Values from experiment

## Ge13Rh4Sc3 (cP40 (Pr3Rh2Sn13))
Experimental results
superconducting temperature: 1.9 K

## YBa2Cu3O7 (Y-123, orthorhombic)
Experimental results
superconducting temperature: 92 K